composition, source, shear modulus [GPa]
"B4C (ceramic, hot-pressed, porosity below 0.5%, 21.7 mass% C)", experimental, 188
Ag (fcc), experimental, 29